{"formula": "CaSiO3 (α-wollastonite, 298 K)", "source": "measured", "formation enthalpy [kJ/mol]": -1580.1}
{"formula": "CrF2 (298 K)", "source": "measured", "formation enthalpy [kJ/mol]": -778}
{"formula": "PrH2 (cubic, 298 K)", "source": "measured", "formation enthalpy [kJ/mol]": -200}
{"formula": "PuBr3 (orthorhombic)", "source": "measured", "formation enthalpy [kJ/mol]": -740}